Reported measurements

| composition | unit cell, experimental |
|---|---|
| YBa2Cu3O7 (orthorhombic 123) | a = 3.816 Å |
| CuBaSiTe3 (monoclinic) | a = 7.582 Å, b = 8.844 Å, c = 13.129 Å |
| V2C (hP3) | a = 2.91 Å |
| CuPd(CN)6 (I4/mmm, tetragonal) | a = 7.27 Å, c = 11.01 Å |
| K3TaO4 (body-centered orthorhombic) | a = 14.19 Å, b = 17.04 Å, c = 12.41 Å |
| LaSr3Co1.5Fe1.5O9.582 (I4/mmm, powder, Ruddlesden-Popper n=3, pO2 = 0.1 atm, 967 K) | a = 3.9 Å, c = 28.523 Å |
| Nb0.75Hf0.25 (Im-3m, polycrystal, bcc, cold-worked) | a = 3.35 Å |
| Co2TiSn (298 K) | a = 6.073 Å |
| Y2ReB6 (298 K) | a = 9.175 Å, b = 11.545 Å, c = 3.67 Å |
| CuCl (F-43m, sphalerite, 298 K) | a = 5.406 Å |
| Sr3Sc4O9 | a = 5.653 Å, c = 23.23 Å |
| P14Pd72Sn14 (P4/mmm, powder, AsPd5Tl type) | a = 3.921 Å, c = 6.897 Å |
| Al12Mg17 (γ, cI58) | a = 10.56 Å |
| CdS (P63mc, wurtzite, 300 K) | a = 4.137 Å |
| PbCO3 (cerussite) | a = 5.178 Å, b = 8.515 Å, c = 6.146 Å |
| Li3CrF6 (β (β-Li3VF6 type)) | a = 14.382 Å, b = 8.594 Å, c = 10.011 Å |